Reported measurements

Researchers measured BaPt(CN)4Br2(H2O)4.5 (P4/mnc) and found that its density is 2.96 g/cm³.

When S (average of listed range, 298 K) is measured, the density is 2.05 g/cm³.

When Bi2Te3 (R-3m, tellurobismuthite, Bi2Te2S type, 298 K) is measured, the density is 7.862 g/cm³.

Researchers measured K5Ca2(Al9Si23O64)(H2O)24 (merlinoite) and found that its density is 2.14 g/cm³.

Researchers measured Cs (bcc, 273 K) and found that its density is 1.9039 g/cm³.

Researchers measured MgAl2O4 (Fd-3m, spinel, natural gemstone, printed as specific gravity) and found that its density is 3.6 g/cm³.

When B4C (R-3m, rhombohedral) is measured, the density is 2.52 g/cm³.

When Li2SiF6 (P321, trigonal, X-ray density) is measured, the density is 2.914 g/cm³.

Researchers measured TiSi2 (300 K) and found that its density is 4 g/cm³.

Researchers measured Sm6NiGe2S14 (hexagonal, X-ray density from lattice parameters) and found that its density is 5.228 g/cm³.

When Ca2InN (orthorhombic, X-ray density from lattice parameters, 160 K) is measured, the density is 3.915 g/cm³.

When Li4SnS4 (orthorhombic, 100 K) is measured, the density is 2.6 g/cm³.

Researchers measured U2N3 (α, body-centred cubic) and found that its density is 11.24 g/cm³.

When Pb2F2O (P42/nmc) is measured, the density is 8.16 g/cm³.

Researchers measured HgS (metacinnabar, specific gravity) and found that its density is 7.65 g/cm³.

Researchers measured Fe2O3 (specific gravity) and found that its density is 5.224 g/cm³.